Experiments find that Al2O3 (ceramic, rhombohedral, 293 K) has a thermal conductivity of 27 W/(m K).

Experiment gives Ba8Ga16Ge30 (Pm-3n, Type I clathrate, n-type, Czochralski-grown ingot, 900 K) a thermal conductivity of 1.2 W/(m K).

Experiment gives U (500 K) a thermal conductivity of 29 W/(m K).

Experiment gives Pb0.96Cd0.04Se (polycrystal, lattice part, n-type, 1% Sb doped, 300 K) a thermal conductivity of 1.5 W/(m K).

Experiments find that Y3Al5O12 (garnet, Yb-doped laser crystal) has a thermal conductivity of 11 W/(m K).

Experiments find that Rh (at STP) has a thermal conductivity of 150 W/(m K).

Experiment gives Mg (P63/mmc, hcp, 293 to 573 K) a thermal conductivity of 167 W/(m K).

Experiments find that NaCl (polycrystal, pressed at 8,000 atm, 83 K) has a thermal conductivity of 25 W/(m K).

Experiments find that Cu (Fm-3m, fcc, annealed) has a thermal conductivity of 391 W/(m K).

Experiment gives Ga6Sb5Te (2e+17 carriers per cm³, lattice part) a thermal conductivity of 7 W/(m K).

Experiment gives KCl (sylvite, natural crystal, 273 K) a thermal conductivity of 7.5 W/(m K).

Experiments find that ZnTe (F-43m, sphalerite) has a thermal conductivity of 14 W/(m K).